Experimental results

Ti (bulk comparison sample, Vickers value converted from indentation) by measurement -> nanoindentation hardness 189.3 kgf/mm²